In the laboratory, MoSe2 (P63/mmc, 2H) shows a density of 6.98 g/cm³.
According to lab measurements, Na2Sr3Zr(CO3)6(H2O)3 (P1, weloganite) has a density of 3.22 g/cm³.
According to lab measurements, SrZr0.955Ti0.045O3 (theoretical X-ray density) has a density of 5.45 g/cm³.
In the laboratory, ZrH2 (tetragonal) shows a density of 5.6 g/cm³.
According to lab measurements, Na2SiO3(H2O)5 has a density of 1.749 g/cm³.
In the laboratory, Na2Ca2Al6Si9O30(H2O)8 (C2, mesolite) shows a density of 2.3 g/cm³.
In the laboratory, NiAs (nickeline, printed as specific gravity) shows a density of 7.8 g/cm³.
According to lab measurements, Au6Hg5 (P63/mcm, hexagonal) has a density of 16.67 g/cm³.
According to lab measurements, LuBO3 has a density of 6.9 g/cm³.
In the laboratory, Er2(SO4)3(H2O)8 (monoclinic, 298 K) shows a density of 3.2 g/cm³.
In the laboratory, CsHg(SCN)3 (monoclinic) shows a density of 3.38 g/cm³.
In the laboratory, K2SnCl6 (specific gravity) shows a density of 2.687 g/cm³.
According to lab measurements, NaAlSi2O6(H2O) (analcime) has a density of 2.2 g/cm³.
In the laboratory, Cr7C3 (P31c, hexagonal) shows a density of 6.92 g/cm³.
In the laboratory, VC (cubic) shows a density of 5.71 g/cm³.
According to lab measurements, PbIn6Te10 (rhombohedral) has a density of 6.03 g/cm³.
According to lab measurements, BeO (298 K) has a density of 3.01 g/cm³.
According to lab measurements, CuBiS2 (Pnma, emplectite) has a density of 6.38 g/cm³.
In the laboratory, K2S2O6 shows a density of 2.277 g/cm³.
In the laboratory, TeO2 (Pbca, tellurite) shows a density of 5.75 g/cm³.
In the laboratory, Zr2Be17 (rhombohedral) shows a density of 3.08 g/cm³.
According to lab measurements, Ca(VO)Si4O10(H2O)4 (Cmc21, pentagonite, calculated from X-ray cell) has a density of 2.34 g/cm³.
According to lab measurements, Na21Mg(SO4)10Cl3 (d'ansite, natural) has a density of 2.65 g/cm³.
According to lab measurements, Cu0.706Zn0.294 (rolled) has a density of 8.56 g/cm³.
According to lab measurements, Zr (hexagonal) has a density of 6.49 g/cm³.
In the laboratory, U0.747Mo0.253 (bcc, 298 K) shows a density of 16.9 g/cm³.
According to lab measurements, Cu2CdGeTe4 (tetragonal) has a density of 6.05 g/cm³.
In the laboratory, Hg2(NO3)2(H2O)2 (monoclinic, 293 K) shows a density of 4.78 g/cm³.
According to lab measurements, Mg1.84Fe0.16SiO4 (olivine) has a density of 3.31 g/cm³.
In the laboratory, CaTh(PO4)2 (brabantite (monazite type), natural mineral with minor rare earths, U and Si) shows a density of 5.2 g/cm³.
According to lab measurements, Cd(NO3)2(H2O)4 (orthorhombic) has a density of 2.455 g/cm³.
According to lab measurements, FeTiO3 (R-3, ilmenite, specific gravity of mineral) has a density of 4.7 g/cm³.